Experiments find that Pt (5p1/2, for Pt) has a core-level binding energy of 65.3 eV.
Experiment gives Pu (4f7/2, for Pu) a core-level binding energy of 422.2 eV.